Measured properties

composition	thermal conductivity (measured) [W/(m K)]
TiNiSn (F-43m, half-Heusler, as cast, total, 298 K)	7
GaP (p-type, Hall constant 75 cm3/C at 300 K, 150 K)	210
Ni (polycrystal, 1073 K)	71.1
C (diamond, type I, 194 K)	1450
Gd (total, at twice the Debye temperature)	11
ZnO (film, undoped polycrystalline film, magnetron sputtered)	60
Y2O3 (approximate value)	13.5
Ni (bulk, 300 K)	90.5
H2O (ice, 243 K)	2.55
Al71Pd20Re9 (icosahedral quasicrystal, 298 K)	1.3
W (1273 K)	98.855
PbSe (polycrystal, total, n-type, doped with 0.34% PbCl2, spark plasma sintered, 300 K)	4.1